Reported measurements

Researchers measured Xe2SO3F3AsF6 (P21/n setting) and found that its monoclinic angle β is 91.28 °.

When Ca2Mg5Si8O22(OH)2 (tremolite, natural sample, about 10% Fe on Mg sites) is measured, the monoclinic angle β is 104.66 °.

Researchers measured Fe5(PO4)3(OH)5(H2O)2 (dufrenite) and found that its monoclinic angle β is 111 °.

When Sb2O5 is measured, the monoclinic angle β is 105.05 °.

When O2 (α-O, monoclinic angle, printed as gamma) is measured, the monoclinic angle β is 132.53 °.

Researchers measured Rb(UO2)(HPO4)(H2PO3)(H2O)3 and found that its monoclinic angle β is 106.8 °.

When CaB6O10(H2O)4 (nobleite) is measured, the monoclinic angle β is 111.8 °.

When Mg2Si2O6 (enstatite, P21/c, synthetic) is measured, the monoclinic angle β is 108.46 °.

When Na4P2O6(H2O)10 (monoclinic) is measured, the monoclinic angle β is 114.7 °.

When N2H5N3 is measured, the monoclinic angle β is 114 °.

Researchers measured ErH(PO3)4 and found that its monoclinic angle β is 100.95 °.

When V3O5 (monoclinic P21/c, 298 K) is measured, the monoclinic angle β is 109.48 °.

When OsSbSe (arsenopyrite type, 298 K) is measured, the monoclinic angle β is 113.4 °.

When Pb8O2Zn(OH)6(S2O3)4(H2O)2 (hydroredmondite, monoclinic) is measured, the monoclinic angle β is 90.443 °.

Researchers measured H2O (ice V, metastable at atmospheric pressure, 110 K) and found that its monoclinic angle β is 109.2 °.

When CoSO4(H2O)6 (moorhouseite) is measured, the monoclinic angle β is 98.4 °.

When K1.40Sn2.20Bi7.40Se14 (monoclinic) is measured, the monoclinic angle β is 109.52 °.

When Pb5SO8 (monoclinic) is measured, the monoclinic angle β is 90.93 °.

When Ti(H2PO4)(PO4)(H2O)2 (powder, γ) is measured, the monoclinic angle β is 102.59 °.

When Re2O7(H2O)2 is measured, the monoclinic angle β is 112 °.

When CsIn2(PO4)(HPO4)2(H2O)2 is measured, the monoclinic angle β is 97.92 °.

Researchers measured Cs1.38(H3O)0.35K0.29(UO2)1.99(V2O8)(H2O)1.07 (margaritasite, natural type material) and found that its monoclinic angle β is 106.01 °.

Researchers measured SmP3O9(H2O)5 and found that its monoclinic angle β is 105.79 °.

Researchers measured Pb2As2S5 (dufrénoysite) and found that its monoclinic angle β is 90.5 °.